Values from experiment

Task: give the experimental result for V (polycrystal, 200 K).
Answer: thermal conductivity 31 W/(m K)